Reported measurements

- RuAsS (ruarsite, 50 g load, natural grains with low Os content): Vickers hardness (measured) 893 kgf/mm²